Values from experiment

Zn8P12N24Se2 (cubic) was studied experimentally, and its unit cell equals a = 8.239 Å.
As measured, ZrO2 (tetragonal, face-centred fluorite-type cell) is found to have a unit cell of a = 5.11 Å.
As measured, Ba0.5Sr1.5K0.25Na0.75Nb5O15 (ceramic, tetragonal tungsten bronze) is found to have a unit cell of a = 12.407 Å, c = 3.927 Å.
Th2N2Sb (I4/mmm, (Na,Bi)2O2Cl type) was studied experimentally, and its unit cell equals a = 4.049 Å, c = 13.57 Å.